- Co2CrGa (Heusler): magnetic order (measured) ferromagnetic
- K2NiF4 (tetragonal, quasi-two-dimensional): magnetic order (measured) antiferromagnetic
- NiS2 (Pa-3, pyrite): magnetic order (measured) antiferromagnetic
- Ni3Al (itinerant): magnetic order (measured) ferromagnetic
- FeO (face-centered cubic): magnetic order (measured) antiferromagnetic
- MnFe2O4 (Fd-3m, polycrystal, spinel): magnetic order (measured) ferrimagnetic
- MnPS3 (few-layer flakes, 6 to 13 layers): magnetic order (measured) antiferromagnetic
- TbFeO3 (Fe moments canted, weak net moment along c): magnetic order (measured) antiferromagnetic